[lab-measured] Zn (P63/mmc, hcp, sublimation enthalpy): cohesive energy = 131 kJ/mol
[lab-measured] BeO (enthalpy of atomisation at 298 K, 298.15 K): cohesive energy = 1183.1 kJ/mol
[lab-measured] Nb (Im-3m, bcc, standard enthalpy of atomisation, 298 K): cohesive energy = 725.9 kJ/mol
[lab-measured] Tm (atomisation enthalpy at 298 K, 298 K): cohesive energy = 232 kJ/mol
[lab-measured] Na (atomisation enthalpy at 298 K, from standard state, 298 K): cohesive energy = 107.9 kJ/mol
[lab-measured] Mg (sublimation enthalpy to gaseous atoms): cohesive energy = 148 kJ/mol
[lab-measured] Os (enthalpy of atomisation): cohesive energy = 788.3 kJ/mol
[lab-measured] Li (Im-3m, A2 (bcc), enthalpy of sublimation at 298 K, 298 K): cohesive energy = 159.4 kJ/mol
[lab-measured] Na (bcc, heat of atomization at 298 K, 298 K): cohesive energy = 109 kJ/mol
[lab-measured] P (0 K): cohesive energy = 315.7 kJ/mol
[lab-measured] Cd (atomization enthalpy at 298 K, not 0 K, 298 K): cohesive energy = 111.8 kJ/mol
[lab-measured] Ge (atomisation enthalpy at 298.15 K, 298.15 K): cohesive energy = 367.8 kJ/mol